Reported measurements

| composition | melting point [°C], measured |
|---|---|
| LiLuF4 (I41/a, scheelite) | 860 |
| As2Te3 (C2/m, monoclinic) | 362 |
| KMnBr3 (incongruent) | 385 |
| Cs3Sb2Br9 (β) | 625 |